Reported measurements

composition	Debye temperature (lab-measured) [K]
Li (P63/mmc, hcp, calorimetric)	355